Table 7. Bandgap of some solids
Material	Eg (eV)
Tl3SbS3	1.8
Na2SrSiS4	3.87